Laboratory data

composition, source, standard entropy [J/(mol K)]
Co(IO3)2(H2O)2 (298 K), experimental, 267.8